Reported measurements

As measured, BN (F-43m, cubic, 298 K) is found to have a Young's modulus of 850 GPa.